Reported measurements

Measurements on CaMoO4 (I41/a, scheelite, 298 K) yield a unit cell of a = 5.23 Å, c = 11.43 Å.

By experiment, one obtains for TlCoF3 (perovskite, cubic or pseudocubic cell) a unit cell of a = 4.14 Å.

By experiment, one obtains for Fe2(TeO3)2(SO4)(H2O)3 (poughite) a unit cell of a = 9.66 Å, b = 14.2 Å, c = 7.86 Å.

Measurements on HfO2 (monoclinic) yield a unit cell of a = 5.12 Å.

Measurements on K2Se2MoO8(H2O)3 yield a unit cell of a = 9.32 Å, b = 12.33 Å, c = 10.58 Å.

Measurements on LiMg(PO4) (powder, triphylite Mg-analogue) yield a unit cell of a = 10.11 Å, b = 5.93 Å, c = 4.67 Å.

By experiment, one obtains for Na3Ce(PO4)2 (vitusite-(Ce)) a unit cell of a = 14.09 Å, b = 5.36 Å, c = 18.74 Å.

Measurements on BaSb0.0016Ti0.8Co0.2O3 (ceramic, hexagonal, oxygen-deficient, O3-delta with delta unspecified; minor Ba2TiO4 present) yield a unit cell of a = 5.71 Å, c = 13.98 Å.